Laboratory data

PbTiO3 (film, reactively sputtered) | experimental | breakdown field 2.3 MV/cm
SiC (4H, approximate) | experimental | breakdown field 3 MV/cm